Laboratory data

formula & method & defect level below the conduction band [eV] \\
\hline
Si (charge transition (-/0), for vacancy-oxygen complex) & experiment & 0.17 \\